{"formula": "K2Co3(VO4)2CO3 (P63/m)", "source": "measured", "unit cell": "a = 5.093 Å, c = 22.155 Å"}
{"formula": "Nd0.5Ca0.5Mn0.93Ga0.07O3 (powder, orthorhombic perovskite, 298 K)", "source": "measured", "unit cell": "a = 5.397 Å, b = 7.604 Å, c = 5.382 Å"}